Experimental results

formula	band gap (experimental) [eV]
GaSb (F-43m, zincblende, direct, 4.2 K)	0.82
AlAs (indirect, X valley, 300 K)	2.16
MgO (Fm-3m, rock-salt, approximate)	7.8
GaAs (direct, intrinsic, 298 K)	1.42
InAs	0.42
Tl2GeSe3 (triclinic)	1.7
I	1.3
Cs2Nb4O11 (pyrochlore-like)	3.7